According to lab measurements, YbAs has a Curie-Weiss temperature of -25 K.
In the laboratory, CeOsSi3 (BaNiSn3 type) shows a Curie-Weiss temperature of -106 K.